Laboratory data

| compound | melting point [°C], measured |
|---|---|
| K3PO4(H2O)7 | 45 |
| SbBr3 | 95 |
| MgCr2O4 (Fd-3m, spinel) | 2350 |
| CrSi2 (hexagonal) | 1457 |